## Ba (Im-3m, bcc)
Experimental results
bulk modulus: 10 GPa

## Na (extrapolated to 0 K, 0 K)
Experimental results
bulk modulus: 7.63 GPa

## SiO2 (quartz, isothermal)
Experimental results
bulk modulus: 38 GPa

## Mg2SiO4 (forsterite, adiabatic)
Experimental results
bulk modulus: 128.2 GPa

## LiH (polycrystal, isothermal, 6Li isotope, Murnaghan fit, 298 K)
Experimental results
bulk modulus: 33.8 GPa

## BaTiO3
Experimental results
bulk modulus: 156 GPa

## CaMg(CO3)2 (dolomite, 298 K)
Experimental results
bulk modulus: 94.3 GPa

## Y
Experimental results
bulk modulus: 40 GPa